Laboratory data

| compound | heat capacity [J/(mol K)], experimental |
|---|---|
| Nb (mean over 0-100 C, 273 to 373 K) | 25.4 |
| LiFeO2 (298 K) | 82.8 |
| CuO (298 K) | 44.78 |
| H2O (ice, 273 K) | 37.8 |
| Sr2SiO4 (296.27 K) | 134 |
| Na4P2O7 (298 K) | 241 |
| Ni2B (298 K) | 63.6 |
| Si3N4 (ceramic, hot-pressed, Si3N4 > 95%) | 98 |